Measured properties

CaAl2(Al2Si2O10)(OH)2 (at 589 nm, margarite, single value) by measurement -> refractive index 1.65